Measurements on BaTi0.92Ga0.08O2.96 (P63/mmc, ceramic, 6H hexagonal, at microwave frequency) yield a static permittivity of 72. By experiment, one obtains for Ca0.7Nd0.3Ti0.7Al0.3O3 (ceramic, microwave frequency, sintered at 1600 C) a static permittivity of 44. By experiment, one obtains for Al2O3 (ceramic, 96% alumina ceramic) a static permittivity of 9.7. Measurements on TiO2 (P42/mnm, rutile, at about 100 MHz, in the basal plane) yield a static permittivity of 89. Measurements on Pb0.4Ca0.6Fe0.475Nb0.475Sn0.05O3 (ceramic, perovskite, at microwave frequencies) yield a static permittivity of 81. By experiment, one obtains for PbTe a static permittivity of 412. By experiment, one obtains for SiC (P63mc, 6H, from infrared data, in the basal plane, 298 K) a static permittivity of 9.66. Measurements on CuFe2O4 (polycrystal, at 6.6 cm wavelength, quenched from 1000 C, 298 K) yield a static permittivity of 9.29. Measurements on Al2O3 (ceramic, 99.9% Al2O3, at 10 GHz, 573 K) yield a static permittivity of 9.9. By experiment, one obtains for NdScO3 (perovskite) a static permittivity of 23. Measurements on Sr0.5Ba0.5Nb2O6 (approximate) yield a static permittivity of 500. By experiment, one obtains for SiO2 (amorphous, film, sputtered, at 1 MHz) a static permittivity of 3.9. Measurements on Ba3ZnTa2O9 (ceramic, perovskite, at 12 GHz, sintered 1650 C, density 7.92 g/cm3) yield a static permittivity of 30.2. By experiment, one obtains for ZnS (F-43m, zincblende) a static permittivity of 8.4. Measurements on BaTiO3 (ceramic, at 100 Hz, 298 K) yield a static permittivity of 1240. Measurements on ZnO (hexagonal, 6mm) yield a static permittivity of 8.15. Measurements on LaNbO4 (ceramic, microwave frequency) yield a static permittivity of 19.3. By experiment, one obtains for CsI (temperature doubtful, printed as about 20 K) a static permittivity of 6.49. Measurements on SrCu3Ti4O12 yield a static permittivity of 200. Measurements on SiO2 (amorphous, vitreous silica, at 1 MHz, synthetic Type III, 298 K) yield a static permittivity of 3.83. By experiment, one obtains for AlAs a static permittivity of 11. By experiment, one obtains for BaNd0.8Sm1.2Ti5O14 (ceramic, at microwave frequencies) a static permittivity of 68.8. Measurements on SiO2 (α-quartz, free, constant stress, along c) yield a static permittivity of 4.628. By experiment, one obtains for BeO (P63mc, wurtzite, in the basal plane, 300 K) a static permittivity of 6.94.